Measurements on KSb yield a melting point of 883 K. By experiment, one obtains for FeO (Fm-3m, NaCl type) a melting point of 1641 K. By experiment, one obtains for Cs0.5Rb0.5 (congruent minimum of solid solution) a melting point of 282 K. Measurements on TiO2 yield a melting point of 2100 K. Measurements on B4C (hexagonal) yield a melting point of 2718 K. By experiment, one obtains for AlSb a melting point of 1338 K. Measurements on P2O5 (molecular P4O10 form) yield a melting point of 720 K. Measurements on Bi2Te3 (trigonal) yield a melting point of 858 K. Measurements on SrY2O4 (Pnma, polycrystal) yield a melting point of 2413 K. By experiment, one obtains for Bi a melting point of 545 K. Measurements on SrTiO3 yield a melting point of 2350 K. By experiment, one obtains for KMgCl3 a melting point of 755 K. By experiment, one obtains for CuBr (α) a melting point of 756 K. By experiment, one obtains for Te7O6F30 a melting point of 315.5 K. By experiment, one obtains for NaAlSi3O8 (albite) a melting point of 1378 K. By experiment, one obtains for Ca2B2O5 (β) a melting point of 1585 K. By experiment, one obtains for Cr a melting point of 2178 K. By experiment, one obtains for HfOs2 (P63/mmc, C14 Laves) a melting point of 3023 K. Measurements on Y2O3 (Raytran commercial grade) yield a melting point of 2723 K. Measurements on HI yield a melting point of 221.31 K. By experiment, one obtains for SrCl2 (β) a melting point of 1147 K. By experiment, one obtains for LaF3 (hexagonal) a melting point of 1760 K. Measurements on V (bcc) yield a melting point of 2160 K. By experiment, one obtains for HgSe a melting point of 1073 K.